Laboratory data

Task: give the experimental result for Al(OH)3 (P21/c, gibbsite, 298 K).
Answer: heat capacity 91.7 J/(mol K)

Task: give the experimental result for C (graphite, 293 K).
Answer: heat capacity 8.54 J/(mol K)

Task: give the experimental result for MgO.
Answer: heat capacity 40.8 J/(mol K)

Q: What heat capacity has been measured for TlCl0.7Br0.3 (KRS-6, nominal composition, 298 K)?
A: 51 J/(mol K).

Q: What heat capacity has been measured for Cr2O3 (hexagonal)?
A: 111 J/(mol K).

Q: What heat capacity has been measured for KCr(SO4)2(H2O)12 (292 to 324 K)?
A: 677.44 J/(mol K).

Q: What heat capacity has been measured for K2SO4 (Pnma, arcanite, 298.15 K)?
A: 131.19 J/(mol K).

Task: give the experimental result for MgTiO3 (298 K).
Answer: heat capacity 91.19 J/(mol K)

Task: give the experimental result for Al2O3 (Ti-doped).
Answer: heat capacity 78 J/(mol K)

Task: give the experimental result for KAl3(SO4)2(OH)6 (298.15 K).
Answer: heat capacity 372.6 J/(mol K)

Q: What heat capacity has been measured for Zn (293 to 373 K)?
A: 26.8 J/(mol K).

Task: give the experimental result for MgAl2O4 (spinel, 298 K).
Answer: heat capacity 129 J/(mol K)

Task: give the experimental result for Ho2O3 (powder, 293.1 K).
Answer: heat capacity 114 J/(mol K)

Q: What heat capacity has been measured for Au2P3 (C2/m, 298 K)?
A: 119.6 J/(mol K).

Task: give the experimental result for TiO2 (I41/amd, anatase, 298 K).
Answer: heat capacity 56.7 J/(mol K)

Task: give the experimental result for Sr (mean over 0-100 C, 273 to 373 K).
Answer: heat capacity 25.4 J/(mol K)